Reported measurements

Task: give the experimental result for Mo0.25Re0.25Ru0.25Pd0.125Pt0.125C0.22 (fcc).
Answer: superconducting temperature 1.86 K

Task: give the experimental result for Ba(Fe0.9Co0.1)2As2.
Answer: superconducting temperature 25 K

Task: give the experimental result for YbGa1.15Si0.85 (P6/mmm, AlB2 type).
Answer: superconducting temperature 2.4 K

Q: What superconducting temperature has been measured for Nb3Al0.95Be0.05 (Pm-3n, A15)?
A: 19.6 K.

Task: give the experimental result for TlCaBa2Cu2O7 (zero resistivity).
Answer: superconducting temperature 85 K

Q: What superconducting temperature has been measured for CeIrIn5 (P4/mmm, HoCoGa5 type, bulk transition)?
A: 0.4 K.

Q: What superconducting temperature has been measured for YBa2Cu2.7Ni0.3O6.88 (orthorhombic 1-2-3, onset)?
A: 70 K.

Q: What superconducting temperature has been measured for RuSr2EuCu2O8?
A: 32 K.